{"formula": "SiC (P63mc, 6H, donor, thermal ionisation energy, one of several inequivalent sites, for N)", "source": "measured", "defect level below the conduction band [eV]": 0.125}
{"formula": "SiC (6H, irradiated n-type, tentative assignment, for C vacancy)", "source": "measured", "defect level below the conduction band [eV]": 0.5}
{"formula": "SiC (P63mc, film, 4H, donor level, EH6/7 centre, for C vacancy)", "source": "measured", "defect level below the conduction band [eV]": 1.55}
{"formula": "CdTe (donor, substitutional, for Al)", "source": "measured", "defect level below the conduction band [eV]": 0.014}
{"formula": "SiC (acceptor, Si site, for V)", "source": "measured", "defect level below the conduction band [eV]": 0.6}
{"formula": "GaP (isoelectronic trap, for Cd-O nearest-neighbour pair)", "source": "measured", "defect level below the conduction band [eV]": 0.4}
{"formula": "PbS (donor, interstitial, for Ni)", "source": "measured", "defect level below the conduction band [eV]": 0.03}
{"formula": "GaN (attributed to N vacancy, for N vacancy)", "source": "measured", "defect level below the conduction band [eV]": 0.25}
{"formula": "ZnS (shallow donor, optical ionisation energy, for Al)", "source": "measured", "defect level below the conduction band [eV]": 0.1}
{"formula": "SiC (R3m, 33R, donor, heavily doped, nitrogen concentration about 3e18 cm-3, for N)", "source": "measured", "defect level below the conduction band [eV]": 0.035}
{"formula": "GaAs (simple donor, ionization energy, for Ge)", "source": "measured", "defect level below the conduction band [eV]": 0.006}
{"formula": "Si (shallow donor, for P)", "source": "measured", "defect level below the conduction band [eV]": 0.045}
{"formula": "SiC (4H, acceptor, doubly negative vacancy, other of two inequivalent sites (h or k), n-type, activation energy for electron emission, for C vacancy)", "source": "measured", "defect level below the conduction band [eV]": 0.65}
{"formula": "Si (Pd-related centre with C2v symmetry, for Pd)", "source": "measured", "defect level below the conduction band [eV]": 0.18}
{"formula": "Si (for interstitial boron-interstitial oxygen pair)", "source": "measured", "defect level below the conduction band [eV]": 0.26}
{"formula": "Si (donor, interstitial, implanted, annealed 720 C, for K)", "source": "measured", "defect level below the conduction band [eV]": 0.04}
{"formula": "GaAs (deep acceptor, Cr3+/Cr2+; semi-insulating, for Cr)", "source": "measured", "defect level below the conduction band [eV]": 0.78}
{"formula": "GaP (donor, for Li)", "source": "measured", "defect level below the conduction band [eV]": 0.091}
{"formula": "Si (donor, optical ionisation energy, for As)", "source": "measured", "defect level below the conduction band [eV]": 0.0533}
{"formula": "GaN (for Mg-N vacancy complex)", "source": "measured", "defect level below the conduction band [eV]": 0.44}
{"formula": "C (Fd-3m, diamond, for N)", "source": "measured", "defect level below the conduction band [eV]": 1.7}
{"formula": "Si (acceptor, after irradiation, for oxygen-vacancy pair (A-center))", "source": "measured", "defect level below the conduction band [eV]": 0.17}
{"formula": "Ge (donor, for P)", "source": "measured", "defect level below the conduction band [eV]": 0.01}
{"formula": "Si (donor, substitutional, approximate, for P)", "source": "measured", "defect level below the conduction band [eV]": 0.04}
{"formula": "Si (donor (0/+), bond-centred interstitial H, ionization enthalpy, for H)", "source": "measured", "defect level below the conduction band [eV]": 0.175}
{"formula": "KCl (optical ionization energy, not thermal depth, for F' center (Cl vacancy with two electrons))", "source": "measured", "defect level below the conduction band [eV]": 1.1}
{"formula": "Si (acceptor, substitutional, quenched sample, for Rh)", "source": "measured", "defect level below the conduction band [eV]": 0.32}
{"formula": "GaAs (shallow donor, for Sn)", "source": "measured", "defect level below the conduction band [eV]": 0.006}
{"formula": "Si (donor, ionization energy, for Bi)", "source": "measured", "defect level below the conduction band [eV]": 0.071}
{"formula": "Si (double acceptor, (-/2-), substitutional, activation enthalpy, for Ni)", "source": "measured", "defect level below the conduction band [eV]": 0.07}
{"formula": "Ge (donor, rounded value given jointly for P, As and Sb, for Sb)", "source": "measured", "defect level below the conduction band [eV]": 0.01}
{"formula": "C (Fd-3m, diamond, donor, substitutional, for N)", "source": "measured", "defect level below the conduction band [eV]": 1.7}